Measured properties

composition	bond length (measured) [Å]
V6O11 (Magnéli, metallic phase, V1-V3 sites, metallic phase, for V-V, 298 K)	2.95
Tl (P63/mmc, hcp, for Tl-Tl)	3.4
TcOF4 (P63/m, trimeric form, shortest Tc-F, terminal, for Tc-F)	1.8
La2S3 (Th3P4 type, for La-S)	3.014